Laboratory data

formula	linear thermal expansion coefficient (experimental) [10⁻⁶/K]
Ca0.8Mg1.2Si2O6 (C2/c, clinopyroxene, along a*, 143 to 973 K)	6.1
BN (ceramic, hexagonal, hot-pressed, density 2.0 g/cm3)	3.2
Ti (1600 K)	13.5
Cu (fcc, 293 K)	16.5
W (Im-3m, bcc, 273 to 373 K)	4.5
Be (293 to 973 K)	17
Th (333 to 373 K)	11.4
BaTiO3 (in the basal plane, 277 to 293 K)	15.7